compound, source, refractive index
SmOF (at 589 nm), measured, 1.8
"Ca1.5Mn0.5SiO3(OH)2 (Pbca, at 589 nm, poldervaartite, greatest principal value)", measured, 1.7
"CaF2 (Fm-3m, at 760.8 nm, fluorite, 293 K)", measured, 1.4
"SiO2 (amorphous, at 404.66 nm, 744 K)", measured, 1.5
"KAlSi3O8 (at 589 nm, adularia, natural, 90.6 mol% Or, 7.4% Ab, middle principal value)", measured, 1.5
"CuI (F-43m, at 589 nm, sphalerite)", measured, 2.3
Cr2O3 (film), measured, 2.2
"(PbMg0.3333Nb0.6667O3)0.70(PbTiO3)0.30 (at 633 nm, poled along <111>, in the basal plane, 298 K)", measured, 2.6